Task: give the experimental result for InN (P63mc, wurtzite, in the basal plane).
Answer: linear thermal expansion coefficient 4 10⁻⁶/K

Task: give the experimental result for Zr (P63/mmc, hcp, commercially pure (unalloyed reactor grade and grade 702), 298 K).
Answer: linear thermal expansion coefficient 5.89 10⁻⁶/K

Q: What linear thermal expansion coefficient has been measured for GeO2 (amorphous)?
A: 7 10⁻⁶/K.

Task: give the experimental result for Mg2Al4Si5O18 (cordierite, synthetic, along a).
Answer: linear thermal expansion coefficient 3.27 10⁻⁶/K